Measurements on Sm2Fe17C2.5 (R-3m, Th2Zn17 type, C content approximate) yield a Curie temperature of 668 K.
By experiment, one obtains for Fe89Ni1Zr10 (amorphous) a Curie temperature of 250 K.
Measurements on Dy (helix to planar ferromagnet transition) yield a Curie temperature of 87 K.
Measurements on CuV0.25Cr1.75S4 yield a Curie temperature of 267 K.
Measurements on Ca3Fe3.3V1.3Ge0.4O12 yield a Curie temperature of 424 K.
Measurements on ErNi4B yield a Curie temperature of 12 K.
By experiment, one obtains for Dy0.5Er0.5Al2 (listed as T_C or temperature of peak magnetocaloric effect) a Curie temperature of 38.2 K.
Measurements on PrOs2 (Fd-3m, cubic, MgCu2 type) yield a Curie temperature of 35 K.
By experiment, one obtains for Tb (transition from helical antiferromagnet to collinear ferromagnet) a Curie temperature of 219 K.
By experiment, one obtains for Mn1.08Bi (quenched high-temperature phase, metastable, quenched from high temperature) a Curie temperature of 440 K.
Measurements on ErNiBC (approximate) yield a Curie temperature of 4.7 K.
By experiment, one obtains for HoB2 (P6/mmm, polycrystal, AlB2 type) a Curie temperature of 15 K.